Measurements on Gd3Ga5O12 (201 K) yield a thermal conductivity of 12.5 W/(m K). By experiment, one obtains for Tm (273 K) a thermal conductivity of 17 W/(m K). By experiment, one obtains for C (C60 fullerite) a thermal conductivity of 0.4 W/(m K). Measurements on Zn (298 K) yield a thermal conductivity of 112.63 W/(m K). By experiment, one obtains for Zn (673 K) a thermal conductivity of 100 W/(m K). Measurements on Cu0.805Zn0.195 (α (fcc), 80-20 brass by weight, 293 K) yield a thermal conductivity of 140 W/(m K). By experiment, one obtains for BeO (ceramic, 99% BeO, 373 K) a thermal conductivity of 167 W/(m K). By experiment, one obtains for LiCaAlF6 (colquiriite, Ce3+ or Cr3+ doped laser material, along c, 298 K) a thermal conductivity of 5.1 W/(m K).